Measured properties

EuTe (Fm-3m, 77.6 K) | measured | elastic constant C11 93.6 GPa
ZnSe (F-43m, zinc blende) | measured | elastic constant C11 87.2 GPa
CuBr | measured | elastic constant C11 43.5 GPa
Si | measured | elastic constant C11 164 GPa
Nb | measured | elastic constant C11 252.7 GPa
GaN (wurtzite) | measured | elastic constant C11 390 GPa
Al | measured | elastic constant C11 114.3 GPa
CsCl (286 K) | measured | elastic constant C11 36.83 GPa
K (cubic, 295 K) | measured | elastic constant C11 3.7 GPa
CsI (Pm-3m, CsCl type, 286 K) | measured | elastic constant C11 24.62 GPa
Rh (Fm-3m, fcc, 300 K) | measured | elastic constant C11 413 GPa
Eu8Ga16Ge30 (298 K) | measured | elastic constant C11 99 GPa
Cu (0 K) | measured | elastic constant C11 176 GPa
Ni2MnGa | measured | elastic constant C11 152 GPa
CeB6 (200 K) | measured | elastic constant C11 473 GPa
PbS (300 K) | measured | elastic constant C11 127 GPa